composition	Grüneisen parameter (measured)
Fe	1.6
Mg2SiO4 (spinel, thermodynamic, from measured Cp)	1.2
Si	0.4
C (diamond, high-temperature value)	0.9
Cu (298 K)	1.92
Bi4(SiO4)3 (298 K)	1.88
YBa2Cu3O6.92 (293 K)	1.6
Al	2.13
CuCl (F-43m, zincblende, low-temperature limit, from thermal expansion)	-2.3
PbTe (Fm-3m, rocksalt)	2.03
NaBr	1.72
Al (173 K)	2.3
Ag (298 K)	2.46
RbBr (Fm-3m, NaCl structure)	1.42
BaF2 (Fm-3m, CaF2 structure, thermodynamic)	1.57
CsBr (Pm-3m, CsCl structure, 300 K)	1.956
Ag	2.2
Cs (derived from expansion, compressibility and heat capacity)	1.29
Mg2SiO4 (beta-phase, 1000 K)	1.26
Ta (from measured expansion, compressibility, heat capacity, 298 K)	1.75
Mn	2.07
NaCl (polycrystal, lattice part, low-temperature limit)	0.93
Zr	0.771
RbCl (Fm-3m, rock salt, 295 K)	1.606
Mg2SiO4 (Pnma, forsterite, 1000 K)	1.05
NaCl (low-temperature limit)	0.9
SiO2 (P42/mnm, stishovite, zero-pressure value, from shock and thermal expansion data)	1.6
Zn (P63/mmc, hcp, 293 K)	2
KI (Fm-3m, NaCl structure, low-temperature limit (T to 0 K))	0.28
RbI (Fm-3m, NaCl structure, low-temperature limit (T to 0 K))	-0.18
Al (thermodynamic, from expansion, bulk modulus and specific heat data)	2.18
Al	2.14